Measurements on PtTl (hexagonal) yield a unit cell of a = 5.62 Å, c = 4.65 Å.
Measurements on Nd2O3 (P321, trigonal, La2O3 type) yield a unit cell of a = 3.84 Å, c = 6.01 Å.
By experiment, one obtains for Mn3O4 (I41/amd, hausmannite) a unit cell of a = 5.76 Å, c = 9.41 Å.
Measurements on Mn2GeS4 (orthorhombic) yield a unit cell of b = 7.44 Å.
By experiment, one obtains for Cu2BaGeS4 (trigonal) a unit cell of a = 6.23 Å, c = 15.57 Å.
Measurements on Mn2Al4Si5O18 (Mn-cordierite) yield a unit cell of a = 17.28 Å, b = 9.95 Å, c = 9.28 Å.
By experiment, one obtains for La0.8Sr0.2Co0.9Al0.1O3 (R-3c, polycrystal, rhombohedral perovskite, 298 K) a unit cell of a = 5.43 Å.
Measurements on Na0.6VS2 (type I) yield a unit cell of a = 3.35 Å, c = 21.02 Å.